Laboratory data

As measured, NbC (Fm-3m, NaCl type) is found to have a Vickers hardness of 19.61 GPa. As measured, B (β (rhombohedral)) is found to have a Vickers hardness of 45 GPa. As measured, Al3Fe (900 K) is found to have a Vickers hardness of 3 GPa. As measured, NaPO3 (amorphous, metaphosphate glass) is found to have a Vickers hardness of 1.5 GPa.